Values from experiment

As measured, Si (polycrystal, polysilicon) is found to have a Young's modulus of 160 GPa.
Al2O3 (R-3c, sapphire, along 30 deg from c) was studied experimentally, and its Young's modulus equals 379 GPa.
As measured, BN (ceramic, hexagonal, hot-pressed, perpendicular to pressing, 973 K) is found to have a Young's modulus of 3.45 GPa.
TiN (film, HiPIMS with MF pulses, density 5.35 g/cm3, compressive stress 3.73 GPa) was studied experimentally, and its Young's modulus equals 313 GPa.
Al (polycrystal, drawn wire) was studied experimentally, and its Young's modulus equals 69 GPa.
Hg0.7Cd0.3Te (Bridgman-grown) was studied experimentally, and its Young's modulus equals 42 GPa.
Bi0.5Sb1.5Te3 (polycrystal, melt spun, plasma activated sintered) was studied experimentally, and its Young's modulus equals 51 GPa.
Fe (polycrystal, cold-rolled textured sheet, along rolling direction) was studied experimentally, and its Young's modulus equals 226 GPa.
As measured, Si3N4 (ceramic, sintered, approximate typical value) is found to have a Young's modulus of 320 GPa.
As measured, Sm2O3 (Ia-3, cubic, Mn2O3 type) is found to have a Young's modulus of 183 GPa.
As measured, MgO (ceramic, typical sintered ceramic) is found to have a Young's modulus of 276 GPa.
As measured, Ni (polycrystal, quasistatic, commercial heat-exchanger material, 700 K) is found to have a Young's modulus of 181 GPa.
As measured, Cd3As2 (polycrystal) is found to have a Young's modulus of 49 GPa.
As measured, BeO (ceramic, 99.5% pure, density 2.87 g/cm3) is found to have a Young's modulus of 345 GPa.
As measured, ZrC is found to have a Young's modulus of 410 GPa.
As measured, Be (polycrystal, vacuum hot-pressed, hot extruded, 297 K) is found to have a Young's modulus of 303 GPa.
As measured, Sn (polycrystal, cast, 291 K) is found to have a Young's modulus of 54.3 GPa.
As measured, Nb4AlC3 is found to have a Young's modulus of 306 GPa.
Mo (298 K) was studied experimentally, and its Young's modulus equals 294 GPa.
As measured, Ti50Be40Zr10 (amorphous, melt-spun metallic glass ribbon) is found to have a Young's modulus of 105 GPa.
As measured, ZrH1.01 (1200 K) is found to have a Young's modulus of 17 GPa.
InP (polycrystal) was studied experimentally, and its Young's modulus equals 95 GPa.
ZrC (approximate) was studied experimentally, and its Young's modulus equals 440 GPa.
As measured, MgAl2O4 (ceramic, spinel, sintered, approximately 5% porosity) is found to have a Young's modulus of 238 GPa.